Reported measurements

compound & method & unit cell \\
\hline
Ti3AlN (Pm-3m, cubic) & experiment & a = 4.11 Å \\